ErPtSn (P-62m, Fe2P type) | experimental | Curie-Weiss temperature 10 K
Mn0.005Au0.995 (approximate, spin-glass alloy) | experimental | Curie-Weiss temperature 0 K
YbCoO3 (powder, fit 375-850 K, 375 to 850 K) | experimental | Curie-Weiss temperature -107 K
Cu(NH4)2Cl4(H2O)2 | experimental | Curie-Weiss temperature 0.95 K